Measured properties

CuMg0.5Mn1.5O4 (spinel, treated at 700 C in N2, cooled very slowly, 4.2 K) | measured | saturation moment per atom 0.55 μB
EuFe4Sb12 (filled skutterudite, at 6 T, Eu filling possibly incomplete, 2 K) | measured | saturation moment per atom 0.25 μB
DyFe2Ni2B (in 8 T, 4.2 K) | measured | saturation moment per atom 0.67 μB
UPt | measured | saturation moment per atom 0.25 μB
NdCo2.5Fe1.5B | measured | saturation moment per atom 1.2 μB
Mn4N0.7181 (ε, nitrogen-deficient) | measured | saturation moment per atom 0.021 μB
CeRu2Ge2 (I4/mmm, ThCr2Si2 type, spontaneous moment, approximate) | measured | saturation moment per atom 0.38 μB
Gd2Co14B (4.2 K) | measured | saturation moment per atom 0.34 μB